Reported measurements

formula & method & unit cell \\
\hline
ZrN (Fm-3m, NaCl type) & experiment & a = 4.56 Å \\
BaNi2As2 (I4/mmm, ThCr2Si2 type, 200 K) & experiment & a = 4.136 Å, c = 11.66 Å \\
PrInAu (P-62m, powder, Fe2P type) & experiment & c = 4.22 Å \\
Ga (α-Ga) & experiment & a = 4.524 Å, b = 4.523 Å, c = 7.661 Å \\
CaBi2Ta2O9 (powder, layered perovskite, A2_1am setting) & experiment & a = 5.467 Å, b = 5.427 Å, c = 24.931 Å \\
H2O (P41212, ice III, high-pressure phase held at 1 atm, 98 K) & experiment & a = 6.73 Å, c = 6.83 Å \\
LiAs (monoclinic) & experiment & a = 5.79 Å, b = 5.24 Å, c = 10.7 Å \\
B2O3 (B2O3-I) & experiment & a = 4.336 Å, c = 8.34 Å \\
Ca5(AsO4)3OH (P63/m, apatite) & experiment & c = 6.981 Å \\
BiNbO4 (powder, orthorhombic, 298 K) & experiment & a = 5.682 Å, b = 11.717 Å, c = 4.956 Å \\
ZnSO4 & experiment & b = 6.73 Å \\
RbFeF4 (α, orthorhombic, 298 K) & experiment & b = 6.24 Å \\